Researchers measured NH4CN (P42/mcm, tetragonal, 298 K) and found that its formation enthalpy is 0 eV/atom.